[lab-measured] Fe3Al (Fm-3m, DO3, D site (8 Fe nearest neighbours), for Fe, 298 K): ordered moment = 2.14 μB
[lab-measured] Nd2Fe11.96Si2.04B (P42/mnm, 4e site, for Fe, 8 K): ordered moment = 1.8 μB
[lab-measured] Er3Cu4Si4 (powder, Er(4e) site, short-range incommensurate order, for Er, 1.5 K): ordered moment = 4.4 μB
[lab-measured] Fe0.52Rh0.48 (Pm-3m, CsCl (B2), ferromagnetic state, for Fe): ordered moment = 3.2 μB
[lab-measured] Pr2Co7B3 (P6/mmm, 1b site, for Pr, 2 K): ordered moment = 1.7 μB
[lab-measured] TmNi2B2C (staggered ordered moment, for Tm, along c): ordered moment = 3.4 μB
[lab-measured] MnPt3 (Pm-3m, Cu3Au type, for Mn): ordered moment = 3.64 μB
[lab-measured] CeCu2Si2 (incommensurate spin-density wave, stoichiometric, for Ce): ordered moment = 0.1 μB
[lab-measured] Tb2O2Se (P-3m1, for Tb, 1.5 K): ordered moment = 6.5 μB
[lab-measured] BaCoF4 (for Co, 4.7 K): ordered moment = 3.4 μB
[lab-measured] Mn0.8Cu0.2 (γ (tetragonal, fct), for Mn, 4.2 K): ordered moment = 1.06 μB
[lab-measured] Mn3Pt (triangular structure, for Mn): ordered moment = 3 μB